- GaAs (n-type, HCl:H2O cleaned, contact annealed at 350 C, with Mn): Schottky barrier for electrons (experimental) 0.81 eV
- Si (n-type, annealed contact, with Mg2Si): Schottky barrier for electrons (experimental) 0.52 eV
- Ga2O3 (C2/m, (010) face, β, with Pt, 300 K): Schottky barrier for electrons (experimental) 1.58 eV
- GaAs (1.2 ML Ga interlayer between Sb and n-GaAs, annealed at 250 C, with Sb): Schottky barrier for electrons (experimental) 0.95 eV
- CdTe (n-type; average where reported values spread, with Ni, 300 K): Schottky barrier for electrons (experimental) 0.83 eV
- Si (n-type Si, polycrystalline metal, with Os): Schottky barrier for electrons (experimental) 0.85 eV
- Si ((100) face, ideality factor 1.15, with Au): Schottky barrier for electrons (experimental) 0.77 eV
- Ge (n-type; average where reported values spread, with Al, 300 K): Schottky barrier for electrons (experimental) 0.48 eV
- SiC (P63mc, 4H, Si face, zero-field barrier, with Ni): Schottky barrier for electrons (experimental) 1.6 eV
- Ge (n-type, highest reported value, with Ir, 300 K): Schottky barrier for electrons (experimental) 0.42 eV
- SiC (P63mc, film, 4H, n-type epitaxial layer, with Ni, 298 K): Schottky barrier for electrons (experimental) 1.47 eV
- Si ((100) face, n-type, epitaxial (100), 8-fold interface, 1x2 reconstructed, with CoSi2): Schottky barrier for electrons (experimental) 0.71 eV
- CdTe (vacuum cleaved, with Pt, 300 K): Schottky barrier for electrons (experimental) 0.76 eV
- ZnO ((0001) face, chemically cleaned, air-exposed, with Ag): Schottky barrier for electrons (experimental) 0.8 eV
- GaAs0.67P0.33 ((001) face, n-type, laterally homogeneous, image-force lowering not corrected, with Co): Schottky barrier for electrons (experimental) 1.04 eV
- GaP (n-type, with Ag, 300 K): Schottky barrier for electrons (experimental) 1.2 eV
- Ge ((100) face, n-type, no interlayer, with Al): Schottky barrier for electrons (experimental) 0.65 eV
- GaAs (n-type, with Ga): Schottky barrier for electrons (experimental) 1.06 eV
- GaN (Sn-doped In2O3 (ITO) contact, deposited without oxygen flow, ideality factor 2.10, with In2O3, 298 K): Schottky barrier for electrons (experimental) 0.63 eV
- ZnS (n-type, highest reported value, with Pt, 300 K): Schottky barrier for electrons (experimental) 1.84 eV
- Si ((001) face, n-type, extrapolated to ideality factor 1, joint fit to many diodes at 300 K and one at varied temperature, with Au): Schottky barrier for electrons (experimental) 0.83 eV
- Si (n-type, with CoSi2, 300 K): Schottky barrier for electrons (experimental) 0.64 eV
- GaAs ((110) face, n-type, clean UHV-cleaved surface, unannealed, with Cr, C-V): Schottky barrier for electrons (experimental) 0.74 eV
- Si ((111) face, clean cleaved surface, with Co): Schottky barrier for electrons (experimental) 0.81 eV